Values from experiment

RbH2AsO4 (tetragonal I, 298 K) | lab-measured | unit cell a = 7.793 Å, c = 7.467 Å
Tl2Ba2CuO6 (tetragonal 2201) | lab-measured | unit cell a = 3.83 Å, c = 23.24 Å
GaI3 | lab-measured | unit cell a = 6.09 Å, b = 18.29 Å, c = 5.94 Å
Ta5Si3 (T2, tetragonal) | lab-measured | unit cell c = 11.873 Å
O2 (cubic) | lab-measured | unit cell a = 6.83 Å
PuC (Fm-3m, NaCl type, C-poor composition) | lab-measured | unit cell a = 4.958 Å
La9YbSi6O27 (P63/m, ceramic, apatite) | lab-measured | unit cell a = 9.701 Å, c = 7.143 Å
Ca3Si3O9 (wollastonite, C-1 cell setting) | lab-measured | unit cell a = 10.104 Å, b = 11.054 Å, c = 7.305 Å
NbSn2 (CuMg2 type, orthorhombic) | lab-measured | unit cell b = 9.852 Å
Na (P63/mmc, hcp, low-temperature phase, below -233 C) | lab-measured | unit cell a = 3.767 Å, c = 6.154 Å
TlGaSe2 (I4/mcm, TlSe type, high-pressure form II) | lab-measured | unit cell a = 8.053 Å, c = 6.417 Å
Pb2Mn2Si2O9 (kentrolite, synthetic) | lab-measured | unit cell a = 6.98 Å, b = 11.04 Å, c = 9.96 Å
Li3P (hexagonal) | lab-measured | unit cell a = 4.273 Å, c = 7.595 Å
Al2O3 (δ, tetragonal) | lab-measured | unit cell a = 7.967 Å, c = 23.47 Å
Gd0.9Ir4Sb10.2Sn1.8 (Im-3, filled skutterudite) | lab-measured | unit cell a = 9.289 Å
VB (Bf) | lab-measured | unit cell c = 2.99 Å